Measured properties

Experiment gives P (lower of two allotrope values, 293 K) a density of 1.8 g/cm³.